Reported measurements

Task: give the experimental result for ZnO (polycrystal, Zn-saturated, for Zn).
Answer: interstitial migration energy 25 kcal/mol

Task: give the experimental result for AgI (α, for Ag).
Answer: interstitial migration energy 1.3 kcal/mol